formula & method & Young's modulus [GPa] \\
\hline
Si3N4 (α (trigonal)) & experiment & 320 \\
Mg (220 K) & experiment & 46.4 \\
Ce0.9Gd0.1O1.95 (ceramic, oxygen content 1.95-δ) & experiment & 200 \\
Zn (293 K) & experiment & 109 \\
AlN (ceramic, substrate ceramic, density 3.3 g/cm3) & experiment & 320 \\
WC (WC type) & experiment & 686 \\
Au (approximate, depends on sample preparation) & experiment & 79 \\
BaAl2Si2O8 (ceramic, celsian, flexural modulus, 811 K) & experiment & 102 \\
Ti0.75Zr0.25NiSn (polycrystal, half-Heusler) & experiment & 178.2 \\
Mg2Si (approximate value) & experiment & 110 \\
Pb & experiment & 14.5 \\
Al3Zr (tetragonal) & experiment & 196 \\
Si3N4 (ceramic, sintered, Y2O3 additive, 298 K) & experiment & 275 \\
MoS2 (monolayer, approximate, in-plane isotropy assumed, in the basal plane) & experiment & 270 \\
Au (polycrystal, cold worked, 60% reduction) & experiment & 79.3 \\
Al (fcc) & experiment & 69.3 \\